Researchers measured EuPd2 (Fd-3m, C15) and found that its magnetic order is ferromagnetic. When Fe38Ni42Cr20 (fcc) is measured, the magnetic order is ferromagnetic.